Task: give the experimental result for K (Im-3m, at 134 nm, bcc).
Answer: refractive index 0.924

Q: What refractive index has been measured for SrS2O6(H2O)4 (trigonal 32, along c)?
A: 1.528.

Q: What refractive index has been measured for Ba3(PO4)2 (at 589 nm, least principal value)?
A: 1.514.

Task: give the experimental result for (CdSO4)3(H2O)8 (red light, middle principal value).
Answer: refractive index 1.563

Q: What refractive index has been measured for AgI (F-43m, at 589 nm, sphalerite)?
A: 2.22.

Task: give the experimental result for GaSb (7.5e+16 carriers per cm³, at 1800 nm, p-type, 298 K).
Answer: refractive index 3.82

Task: give the experimental result for TeO2 (at 633 nm, paratellurite, in the basal plane).
Answer: refractive index 2.26

Task: give the experimental result for CaCO3 (R-3c, at 768 nm, calcite, K alpha line, in the basal plane).
Answer: refractive index 1.6499

Q: What refractive index has been measured for Sb (at 400 nm, in the basal plane)?
A: 0.9898.

Q: What refractive index has been measured for Na3AlF6 (at 589 nm, cryolite, least principal value)?
A: 1.3385.

Q: What refractive index has been measured for MnCl2(H2O)4 (at 589 nm, middle principal value, 298 K)?
A: 1.575.

Task: give the experimental result for Na3AlF6 (at 589 nm, cryolite, α, middle principal value).
Answer: refractive index 1.3389